Reported measurements

- Zr(IO3)4 (3d5/2, for Zr): core-level binding energy (experimental) 185.5 eV
- SiO2 (amorphous, film, 2p, for Si): core-level binding energy (experimental) 103 eV
- Na (Im-3m, (110) face, bcc, 2p, bulk component, for Na): core-level binding energy (experimental) 30.595 eV
- Pt (4f7/2, metallic, for Pt): core-level binding energy (experimental) 71.6 eV